- CdSnP2 (I-42d, chalcopyrite, 300 K): thermal conductivity (measured) 14 W/(m K)
- MoSe2 (film, exfoliated, 5 nm thick, in the basal plane, 300 K): thermal conductivity (measured) 6.2 W/(m K)
- Tm (in the basal plane, 200 K): thermal conductivity (measured) 13.4 W/(m K)
- Bi2Sr2CaCu2O8 (in the basal plane, 300 K): thermal conductivity (measured) 6 W/(m K)
- TaN (300 K): thermal conductivity (measured) 5.48 W/(m K)
- Ca (polycrystal, 99% pure, 273.2 K): thermal conductivity (measured) 185 W/(m K)
- SiO2 (amorphous, fused silica glass, 600 K): thermal conductivity (measured) 1.75 W/(m K)
- TiO2 (P42/mnm, rutile, in the basal plane, 200 K): thermal conductivity (measured) 9.7 W/(m K)